Experimental results

## InP (film, Mn-doped p-type, OMVPE-grown, for Mn)
Measured results
defect level above the valence band: 0.25 eV

## Si (for Ag)
Measured results
defect level above the valence band: 0.395 eV

## Si (substitutional, deep level, for Au)
Measured results
defect level above the valence band: 0.35 eV

## GaP (deep donor, optical photoneutralization threshold, low temperature, for O)
Measured results
defect level above the valence band: 1.4515 eV

## GaAs (double acceptor, 0/- transition, for Ga antisite)
Measured results
defect level above the valence band: 0.077 eV

## Si (acceptor, optical ionisation energy, for Ga)
Measured results
defect level above the valence band: 0.0723 eV

## Si (0/+, interstitial Cr, for Cr-B pair)
Measured results
defect level above the valence band: 0.28 eV

## Ge (acceptor, second of three levels, for Co)
Measured results
defect level above the valence band: 0.25 eV

## Si (acceptor, substitutional, for Cd)
Measured results
defect level above the valence band: 0.5 eV

## GaAs (acceptor, 0/-, Ga site, for Mn)
Measured results
defect level above the valence band: 0.11 eV

## GaAs (single acceptor (0/-), for Mn)
Measured results
defect level above the valence band: 0.1 eV

## Si (acceptor, for Ga, 4 K)
Measured results
defect level above the valence band: 0.073 eV